compound, source, extinction coefficient
"Cr3Si (film, at 12398 nm, polycrystalline film)", experimental, 17
LiF (at 79.99 nm), experimental, 0.59
"Cr (at 650 nm, polished bulk metal)", experimental, 4.5
"Cu (at 1000 nm, bulk copper)", experimental, 6.9